Values from experiment

composition, source, temperature slope of the gap [meV/K]
"AlP (F-43m, zinc blende, 300 K)", measured, -0.35
"SbSI (paraelectric, direct gap, above the Curie temperature, absorption)", measured, -0.9